{"formula": "Cr3P (I-4, tetragonal)", "source": "experimental", "unit cell": "a = 9.13 Å, c = 4.56 Å"}